Values from experiment

In the laboratory, Pb (Fm-3m, fcc) shows an elastic constant C11 of 48 GPa.